Experimental results

In the laboratory, Al2Si4O10(OH)2 (pyrophyllite) shows a monoclinic angle β of 100 °.
In the laboratory, Li2MnO3 (monoclinic) shows a monoclinic angle β of 100 °.
In the laboratory, K2Ag4S3 shows a monoclinic angle β of 108 °.
According to lab measurements, Ca8Al16Si24O80(H2O)24 (scolecite) has a monoclinic angle β of 90 °.
In the laboratory, K4Mg4(SO4)4Cl4(H2O)11 (kainite) shows a monoclinic angle β of 95 °.
In the laboratory, Pb2P2O7 (high-temperature form) shows a monoclinic angle β of 95 °.
In the laboratory, BaSn(PO4)2 (298 K) shows a monoclinic angle β of 95 °.
In the laboratory, Ti(H2PO4)(PO4)(H2O)2 (monoclinic) shows a monoclinic angle β of 103 °.
In the laboratory, Ce3Pd23.75B6 shows a monoclinic angle β of 102 °.
In the laboratory, Fe6(PO4)4(OH)5(H2O)6 (beraunite) shows a monoclinic angle β of 93 °.
According to lab measurements, Na2Mg(SO4)2(H2O)4 (bloedite) has a monoclinic angle β of 101 °.
According to lab measurements, NaCoBP2O8(H2O) (monoclinic) has a monoclinic angle β of 107 °.
In the laboratory, K3Sm(SO4)3 (powder, structure type 2, monoclinic) shows a monoclinic angle β of 111 °.
In the laboratory, CaZnSiO4(H2O) (clinohedrite) shows a monoclinic angle β of 103 °.
According to lab measurements, K2PbCu4O2(SO4)4 (eleomelanite) has a monoclinic angle β of 104 °.
According to lab measurements, CsBiSiS4 (monoclinic, 153 K) has a monoclinic angle β of 109 °.